formula, source, defect level below the conduction band [eV]
"Si (donor, for Mn4 cluster)", lab-measured, 0.28
"GaN (film, n-type, carbon-related, for C)", lab-measured, 3.28
"KBr (optical ionisation threshold of F' centre (halogen vacancy with two electrons), not thermal depth, for F' center)", lab-measured, 0.9
Si (for P), lab-measured, 0.045
"Si (p-type Czochralski, mechanically polished surface, for oxygen-vacancy complex (A-center))", lab-measured, 0.17
"GaAs (donor, labelled EL2, for O)", lab-measured, 0.82
"Si (donor, interstitial site, proposed identification, zero-field activation energy, for Cr)", lab-measured, 0.225
"Si (donor, common value for P, As and Sb, for P)", lab-measured, 0.04
"ZnO (film, donor, sputtered polycrystalline film, for Al)", lab-measured, 0.08
"GaP (acceptor, one of two levels, for Cr)", lab-measured, 0.5
Si (for vacancy-phosphorus pair (E-center)), lab-measured, 0.47
"Si (donor, for Ba)", lab-measured, 0.32
"SiC (P63mc, 4H, acceptor, V1/V2 centre, for V)", lab-measured, 0.9
"Si (acceptor, for Au-H pair)", lab-measured, 0.56
"NaCl (thermal ionization energy of the metastable shallow state, not the F center ground state, for F center with shallowly trapped extra electron (bound polaron))", lab-measured, 0.22
"Si (donor, implanted nitrogen, for N)", lab-measured, 0.045